Values from experiment

BeAl2O4 (alexandrite (chrysoberyl), Cr-doped, along a) was studied experimentally, and its linear thermal expansion coefficient equals 5.9 10⁻⁶/K.
As measured, HfB2 (mean) is found to have a linear thermal expansion coefficient of 5 10⁻⁶/K.
As measured, La0.3Sr0.7CoO3 (oxygen content 3-delta, 293 to 640 K) is found to have a linear thermal expansion coefficient of 19.6 10⁻⁶/K.
Al2O3 (ceramic, sintered alumina) was studied experimentally, and its linear thermal expansion coefficient equals 7 10⁻⁶/K.
BaZr0.7Ce0.2Y0.1O3 (oxygen-deficient, dry Ar, cooling 1 K/min, possible partial hydration, 373 to 1023 K) was studied experimentally, and its linear thermal expansion coefficient equals 8.5 10⁻⁶/K.
La2NiO4 (mean value, 293 to 1273 K) was studied experimentally, and its linear thermal expansion coefficient equals 13 10⁻⁶/K.
As measured, Mn (β, 1000 K) is found to have a linear thermal expansion coefficient of 46.5 10⁻⁶/K.
As measured, KAlSi3O8 (orthoclase (adularia), along principal axis I in (010), 18.8 deg from a, 298 K) is found to have a linear thermal expansion coefficient of 18.84 10⁻⁶/K.
As measured, UO2 (mean) is found to have a linear thermal expansion coefficient of 10 10⁻⁶/K.
TiC (polycrystal, 1423 K) was studied experimentally, and its linear thermal expansion coefficient equals 7.09 10⁻⁶/K.
Al (fcc, 273 to 373 K) was studied experimentally, and its linear thermal expansion coefficient equals 23.5 10⁻⁶/K.
SiO2 (amorphous, mean linear, 273 to 1273 K) was studied experimentally, and its linear thermal expansion coefficient equals 0.5 10⁻⁶/K.
As measured, Nd2O3 (hexagonal, 1073 to 1323 K) is found to have a linear thermal expansion coefficient of 14.1 10⁻⁶/K.
Fe (electrolytic iron, 298 K) was studied experimentally, and its linear thermal expansion coefficient equals 11.7 10⁻⁶/K.
As measured, KMg3AlSi3O10(OH)2 (phlogopite, parallel to cleavage plane, in the basal plane, 273 to 373 K) is found to have a linear thermal expansion coefficient of 13.5 10⁻⁶/K.
As measured, Mn (α, 500 K) is found to have a linear thermal expansion coefficient of 26.9 10⁻⁶/K.
As measured, KNbO3 (mean linear coefficient, 473 to 673 K) is found to have a linear thermal expansion coefficient of 6 10⁻⁶/K.
As measured, Al23O27N5 (ceramic, AlON, 303 to 473 K) is found to have a linear thermal expansion coefficient of 5.65 10⁻⁶/K.
As measured, ZnGeP2 (along a) is found to have a linear thermal expansion coefficient of 7.8 10⁻⁶/K.
KNbO3 (mean linear coefficient, 273 to 473 K) was studied experimentally, and its linear thermal expansion coefficient equals 6 10⁻⁶/K.
As measured, Ti (along c, 298 to 973 K) is found to have a linear thermal expansion coefficient of 13.37 10⁻⁶/K.
SiO2 (α-quartz, first-order coefficient at reference temperature, along c) was studied experimentally, and its linear thermal expansion coefficient equals 7.48 10⁻⁶/K.
As measured, Tl (P63/mmc, hcp, 273 to 373 K) is found to have a linear thermal expansion coefficient of 29.4 10⁻⁶/K.
As measured, GaSb (4 K) is found to have a linear thermal expansion coefficient of 0.0007 10⁻⁶/K.
As measured, KGd(WO4)2 (along b, 300 K) is found to have a linear thermal expansion coefficient of 1.9 10⁻⁶/K.
Fe0.992P0.008 (polycrystal, pressed and sintered, slightly porous) was studied experimentally, and its linear thermal expansion coefficient equals 13 10⁻⁶/K.
Zr (P63/mmc, hcp, 293 K) was studied experimentally, and its linear thermal expansion coefficient equals 5.85 10⁻⁶/K.
CsAlSi2O6 (leucite type, cubic, 873 to 1073 K) was studied experimentally, and its linear thermal expansion coefficient equals 3 10⁻⁶/K.
Al (253 to 373 K) was studied experimentally, and its linear thermal expansion coefficient equals 23.8 10⁻⁶/K.
W (873 K) was studied experimentally, and its linear thermal expansion coefficient equals 4.2 10⁻⁶/K.
As measured, Pt (mean from room temperature to an upper limit within 100-390 C) is found to have a linear thermal expansion coefficient of 9 10⁻⁶/K.
As measured, Mg (P63/mmc, hcp, 273 to 373 K) is found to have a linear thermal expansion coefficient of 25.5 10⁻⁶/K.